Measured properties

Task: give the experimental result for Nd2(SO4)3(H2O)8 (to O(10), one of eight Nd-O, for Nd-O).
Answer: bond length 2.4 Å

Task: give the experimental result for KFe(CrO4)2 (C2/m, yavapaiite type, for Fe-O).
Answer: bond length 2 Å

Task: give the experimental result for Co (hexagonal, to closest atom out of basal plane, for Co-Co).
Answer: bond length 2.5 Å

Task: give the experimental result for K2Mg2(SO4)3 (langbeinite, mean of 12 K-O, K(I) site, for K-O).
Answer: bond length 3.1 Å

Task: give the experimental result for PrBO3 (Pnma, λ, aragonite type, average within BO3 groups, for B-O, 298 K).
Answer: bond length 1.4 Å

Q: What bond length has been measured for MgF2 (mean octahedral M-X distance, for Mg-F)?
A: 2 Å.

Q: What bond length has been measured for Nd (P63/mmc, hcp, for Nd-Nd)?
A: 3.6 Å.

Task: give the experimental result for Ta (Im-3m, bcc, for Ta-Ta, 298 K).
Answer: bond length 2.9 Å